Measured properties

## Mg3(BO3)F0.88(OH)2.12 (fluoborite, natural crystal, minor impurities)
Experimental results
unit cell: c = 3.1 Å

## Al13Co4 (monoclinic Al13Co4)
Experimental results
unit cell: a = 15.183 Å, b = 8.122 Å, c = 12.34 Å

## NaAl(AsO4)F (durangite, monoclinic, first of two samples)
Experimental results
unit cell: a = 6.574 Å, b = 8.505 Å, c = 7.019 Å

## LaSb0.3Te1.7 (orthorhombic)
Experimental results
unit cell: a = 4.493 Å, b = 4.414 Å, c = 9.232 Å

## B3N3H6Cl6 (123 K)
Experimental results
unit cell: a = 10.343 Å, b = 12.032 Å, c = 8.173 Å

## CuI (γ)
Experimental results
unit cell: a = 6.04 Å

## Co (fcc, high-temperature allotrope)
Experimental results
unit cell: a = 3.55 Å

## Sn24P19.3Br4.62I3.38 (Pm-3n, type-I clathrate)
Experimental results
unit cell: a = 10.886 Å

## P4Se3 (orthorhombic, Pmnb setting)
Experimental results
unit cell: a = 9.739 Å, b = 11.797 Å, c = 26.27 Å

## Bi0.67Cu3Ti4O12 (Im-3, powder, CaCu3Mn4O12 type)
Experimental results
unit cell: a = 7.418 Å

## SiB2.89 (R-3m, B4C type, rhombohedral, hexagonal axes; originally reported as SiB4)
Experimental results
unit cell: a = 6.319 Å, c = 12.713 Å

## Rh3Si2 (P63/mmc, NiAs type)
Experimental results
unit cell: a = 3.949 Å, c = 5.047 Å

## Pb14Sb30O5S54 (scainiite, monoclinic)
Experimental results
unit cell: c = 24.34 Å

## ThRh2 (P63/mmc, Ni2In type)
Experimental results
unit cell: a = 4.629 Å, c = 5.849 Å

## W9Co3C4 (P63/mmc, κ-carbide)
Experimental results
unit cell: a = 7.826 Å, c = 7.826 Å

## Ca5(AsO4)3F (P63/m, apatite)
Experimental results
unit cell: a = 9.7 Å, c = 6.95 Å